Laboratory data

| formula | shear modulus [GPa], measured |
|---|---|
| Ni3Al (γ', polycrystalline average) | 77 |
| Mg3Al2Si3O12 (Ia-3d, pyrope, garnet, 298 K) | 89 |
| SiC (ceramic, dense single-phase, 298 K) | 204 |
| MnO (400 K) | 66.7 |
| C (amorphous, film) | 32 |
| Cu (Fm-3m, A1 (fcc)) | 48.05 |
| Rh | 147 |
| SiO2 (amorphous) | 29.9 |
| MnO (polycrystal, cubic, polycrystal average from single-crystal data, 293 K) | 66 |
| Si (Fd-3m) | 66.2 |
| GaAs (single-crystal shear modulus c', not polycrystal average, 300 K) | 32.6 |
| CsBr (polycrystal, cubic, polycrystalline average calculated from single-crystal elastic data, 293 K) | 8.8 |
| Pr | 13.78 |
| Al2O3 (ceramic) | 145 |
| AlN (P63mc, wurtzite) | 154 |
| MgO(Al2O3)2.6 (spinel, 298 K) | 115.3 |
| Mg (polycrystal, as-extruded, textured, shear polarised along extrusion direction, 298 K) | 17.07 |
| Al (high purity, annealed) | 26.2 |
| Si (cubic, 298 K) | 65.97 |
| Ho (averaged experimental value referred to 0 K, 0 K) | 27.85 |
| V (Im-3m, bcc) | 47 |
| BeO (P63mc, wurtzite, Hill average of single-crystal elastic constants, 298 K) | 165.33 |
| TiO2 (298 K) | 92.5 |
| Al2O3 (R-3c, ceramic, corundum, 99.5% purity) | 152 |
| ThO2 (ceramic, 1.7% porosity, 98% purity, sintered at 1850 C, 293 K) | 98.1 |
| Sc (hcp) | 29.1 |
| Ti (polycrystal, commercial purity, grade 1, typical, 298 K) | 45 |
| Si (unrelaxed, resolved on {111}<110> slip system) | 60.4 |
| HfN (cubic) | 202 |
| MgO (Fm-3m, periclase) | 130.8 |
| Al2O3 (shear on (0001) plane, along [11-20]) | 147 |
| Al (polycrystal, previously stretched wire) | 23.6 |